Measured properties

Y2Fe17N3 (298 K) was studied experimentally, and its saturation magnetisation equals 1.46 T.
As measured, YbFeO3 (orthorhombically distorted perovskite) is found to have a saturation magnetisation of 0.0143 T.
As measured, SrAlFe10.8O19 (magnetoplumbite, M-type) is found to have a saturation magnetisation of 0.207 T.
Ba3Co2Fe24O41 (Z-type, 293 K) was studied experimentally, and its saturation magnetisation equals 0.339 T.
As measured, Fe is found to have a saturation magnetisation of 2.16 T.
As measured, CuFe2O4 (0 K) is found to have a saturation magnetisation of 0.201 T.
As measured, Fe7Se8 (NiAs type) is found to have a saturation magnetisation of 0.088 T.
As measured, Co (298 K) is found to have a saturation magnetisation of 1.797 T.
Fe76Si9B10P5 (amorphous, saturation flux density) was studied experimentally, and its saturation magnetisation equals 1.51 T.
As measured, Ni80Fe20 (cubic, 298 K) is found to have a saturation magnetisation of 1 T.
As measured, BaFe12O19 (M-type hexagonal ferrite, bulk, approximate) is found to have a saturation magnetisation of 0.47 T.
As measured, Gd0.36Y0.64N (film, 4.2 K) is found to have a saturation magnetisation of 0.84 T.
Co40Fe40B20 (film, thin film about 1-2 nm thick, adjacent to MgO) was studied experimentally, and its saturation magnetisation equals 1.608 T.
Fe (bcc) was studied experimentally, and its saturation magnetisation equals 2.145 T.
As measured, Gd0.31(Fe0.94Co0.06)0.69 (amorphous, film, evaporated film, 298 K) is found to have a saturation magnetisation of 0.315 T.
Mn0.2Mg0.8Fe2O4 (ceramic, sintered, density 4.61 g/cm3) was studied experimentally, and its saturation magnetisation equals 0.246 T.
Pr2Fe14B (298 K) was studied experimentally, and its saturation magnetisation equals 1.55 T.
As measured, BaFe12O19 (P63/mmc, magnetoplumbite, 298 K) is found to have a saturation magnetisation of 0.48 T.
Y3Fe3.75Sc0.25Ga1O12 (film, garnet, epitaxial on (111) GGG, nominal composition) was studied experimentally, and its saturation magnetisation equals 0.04 T.
As measured, Fe2O3 (γ, 298 K) is found to have a saturation magnetisation of 0.44 T.
As measured, FeBO3 (R-3c, calcite, weak ferromagnetic moment from canted sublattices, in the basal plane, 298 K) is found to have a saturation magnetisation of 0.0115 T.
Ni (Fm-3m, film, fcc, typical, sputtered recording film) was studied experimentally, and its saturation magnetisation equals 0.503 T.
ErFeO3 (orthoferrite, weak net moment of canted antiferromagnet) was studied experimentally, and its saturation magnetisation equals 0.00817 T.
As measured, Y2.5Gd0.5Fe4GaO12 (film, garnet, LPE film on GGG, nominal composition, 318 K) is found to have a saturation magnetisation of 0.0264 T.